Values from experiment

When C (Fd-3m, (100) face, diamond, oxygen-terminated surface, after 500 C anneal) is measured, the electron affinity is 1.4 eV.